Laboratory data

In the laboratory, Nd2O3 shows a density of 7.28 g/cm³.
According to lab measurements, Cu (polycrystal, electrodeposited from cyanide bath, no addition agents) has a density of 8.912 g/cm³.